Experimental results

| compound | linear thermal expansion coefficient [10⁻⁶/K], lab-measured |
|---|---|
| Rh (fcc, 298 K) | 8.4 |
| LaLuO3 (perovskite, average over range, 298 to 1273 K) | 4.1 |